Values from experiment

As measured, Fe2SiO4 (fayalite, 360 K) is found to have an elastic constant C23 of 94 GPa.
KNbO3 (constant electric field, 298 K) was studied experimentally, and its elastic constant C23 equals 130 GPa.
As measured, Mg2SiO4 (olivine (forsterite)) is found to have an elastic constant C23 of 78 GPa.
CaSO4 (anhydrite) was studied experimentally, and its elastic constant C23 equals 32 GPa.